Experimental results

Cd0.99Ag0.01O (film, direct allowed Tauc fit, nominal Ag content, Tauc plot) by measurement -> optical gap 2.43 eV
TiO1.89N0.11 (film, porous micro-arc oxidation film, diffuse reflectance) by measurement -> optical gap 2.6 eV
TlGaSe2 (approximate; indirect and direct gaps nearly coincide) by measurement -> optical gap 2.1 eV
LiBiO3 (diffuse reflectance) by measurement -> optical gap 1.8 eV
ZnS (approximate one-photon absorption edge) by measurement -> optical gap 3.6 eV
Al0.08Ga0.92N (film, excitonic band edge, exciton binding energy not added, low-density photoluminescence, 1.8 K) by measurement -> optical gap 3.63 eV
Si (film, photoconductivity threshold) by measurement -> optical gap 1.14 eV
FeSi2 (film, β, direct, ion-beam-synthesised continuous layer, optical transmission, 298 K) by measurement -> optical gap 0.87 eV
SnS (film, orthorhombic, direct, p-type, vacuum evaporated, Sn:S = 1:0.84, UV-vis absorption Tauc plot) by measurement -> optical gap 1.35 eV
Si (amorphous, film, hydrogenated a-Si:H, n-type doped, PECVD) by measurement -> optical gap 1.74 eV
RuS2 (298 K) by measurement -> optical gap 1.8 eV
SnS (film, orthorhombic, grown by ionic layer adsorption and reaction) by measurement -> optical gap 1.63 eV
ZnS by measurement -> optical gap 3.88 eV
C (amorphous, film, tetrahedral amorphous carbon (ta-C), 80% sp3, hydrogen-free) by measurement -> optical gap 2.4 eV
C (C60 fullerene) by measurement -> optical gap 1.6 eV
Pb0.89Sn0.11Te0.89Se0.11 (n-type, Sb-doped, about 4E19 cm-3 electrons, infrared absorption, 298 K) by measurement -> optical gap 0.21 eV
InAs (intrinsic absorption edge, 298 K) by measurement -> optical gap 0.33 eV
WO3 (film, approximate) by measurement -> optical gap 3.0 eV
SnS2 (film, hexagonal, direct, n-type, polycrystalline film, Tauc plot) by measurement -> optical gap 2.92 eV
In0.15Ga0.85N (film, p-type, Mg-doped, optical absorption) by measurement -> optical gap 3.0 eV
Mn2V2O7 (film) by measurement -> optical gap 1.6 eV
La0.8Ca0.2Cr0.87Co0.1Cu0.03O3 (direct, (αhν)^2 plot, UV-vis absorption) by measurement -> optical gap 1.93 eV
WO3 (monoclinic) by measurement -> optical gap 2.6 eV
InP (F-43m, zincblende, 300 K) by measurement -> optical gap 1.27 eV
Ba0.7Sr0.3TiO3 (film, direct allowed, lowest annealing temperature, fine-grained, on SiO2/Si, Tauc plot) by measurement -> optical gap 4.2 eV
Si (amorphous, film, a-Si:H, hydrogenated, 5-6 at.% H, annealed state) by measurement -> optical gap 1.76 eV
Ba0.25Sr0.75Nb2O6 (optical absorption) by measurement -> optical gap 3.44 eV
C (Fd-3m, diamond, fundamental absorption edge, high-purity type IIa) by measurement -> optical gap 5.4 eV
TeO2 by measurement -> optical gap 3.5 eV
SrTaO2N (powder, perovskite, diffuse reflectance onset, 298 K) by measurement -> optical gap 2.1 eV
SnO (film, tetragonal, direct Tauc fit, about 4.4 nm thick film, UV-vis absorption) by measurement -> optical gap 4.1 eV
ZnO (film, 2.7e+20 carriers per cm³, Al-doped, sputtered from ZnO + 1 wt% Al2O3 target, no F2, Tauc plot) by measurement -> optical gap 3.66 eV